compound & method & melting point [K] \\
\hline
RbTeCl3 & experiment & 827 \\
BF3 (triple point, 54 mm Hg) & experiment & 144.5 \\
Tl3BO3 (congruent) & experiment & 725 \\
IBr (orthorhombic) & experiment & 313.15 \\
TiC (congruent maximum, at carbon fraction 0.44) & experiment & 3340 \\
Al6Si2O13 (ceramic, mullite) & experiment & 2122 \\
Ni (99.98% pure) & experiment & 1725 \\
SrHfO3 (perovskite) & experiment & 3200 \\
TaC (Fm-3m, rock salt (B1), maximum over the carbon-deficient composition range) & experiment & 4250 \\
FeSb2 (incongruent, peritectic) & experiment & 1011 \\
Fe2O3 (hematite) & experiment & 1840 \\
Na2Ca2Si3O9 (congruent) & experiment & 1562 \\
SrF2 (cubic) & experiment & 1710 \\
Ta2O5 (orthorhombic) & experiment & 2155 \\
CdSe (hexagonal, point group 6mm) & experiment & 1512 \\
CsHF2 & experiment & 443.15 \\
Na2Ge4O9 & experiment & 1353 \\
Mn2P2O7 (congruent) & experiment & 1474 \\
PbTe (Fm-3m, altaite) & experiment & 1190 \\
Cu (bulk) & experiment & 1358 \\
K2SO4 & experiment & 1347 \\
PtSb2 (congruent) & experiment & 1499 \\
Eu (cubic) & experiment & 1099 \\
BiBr3 & experiment & 491.15 \\